Experimental results

Task: give the experimental result for NiAl (Pm-3m, B2 (CsCl type), along [111]).
Answer: Young's modulus 270 GPa

Task: give the experimental result for Be17Nb2 (polycrystal, rhombohedral).
Answer: Young's modulus 320 GPa

Task: give the experimental result for KCl (polycrystal, 298 K).
Answer: Young's modulus 23 GPa

Task: give the experimental result for Si ((001) face, wafer, linear fit extrapolated to zero depth).
Answer: Young's modulus 167 GPa

Task: give the experimental result for BaAl2Si2O8 (celsian, flexure modulus, 298 K).
Answer: Young's modulus 100 GPa

Task: give the experimental result for Zr0.9Y0.2O2.1 (cubic, static modulus, 10 mol% Y2O3, along [100], 298 K).
Answer: Young's modulus 327 GPa

Q: What Young's modulus has been measured for W?
A: 408 GPa.

Task: give the experimental result for SiO2 (amorphous, fused quartz, approximate value, 298 K).
Answer: Young's modulus 69 GPa

Task: give the experimental result for Fe (Armco iron).
Answer: Young's modulus 212 GPa

Task: give the experimental result for SiC (VLS-grown whisker, along whisker axis).
Answer: Young's modulus 581 GPa

Task: give the experimental result for BeO (ceramic, 0 to 5% porosity, 294 K).
Answer: Young's modulus 310 GPa

Task: give the experimental result for ZnO (P63mc, wurtzite, Voigt average from measured single-crystal stiffnesses).
Answer: Young's modulus 126 GPa

Q: What Young's modulus has been measured for Th (fcc)?
A: 79 GPa.

Q: What Young's modulus has been measured for SiO2 (amorphous, bulk)?
A: 72 GPa.

Task: give the experimental result for Ru (hcp).
Answer: Young's modulus 417 GPa

Q: What Young's modulus has been measured for Al (473 K)?
A: 59 GPa.